Measured properties

According to lab measurements, LiCl (mean over range, 194 to 273 K) has a volume thermal expansion coefficient of 122 10⁻⁶/K. According to lab measurements, LiF (Fm-3m, NaCl structure) has a volume thermal expansion coefficient of 96 10⁻⁶/K.